compound	ferroelectric Curie temperature (experimental) [°C]
K10Sr44Nb102O304	138
Pb(Zr0.384Ti0.416Zn0.02613Ni0.00653Li0.0105Mn0.02Nb0.12315Sb0.01368)O3 (ceramic)	289.58
SrBi2Nb2O9 (Aurivillius)	440
BaTiO3 (flux-grown, lowered by impurities, approximate)	120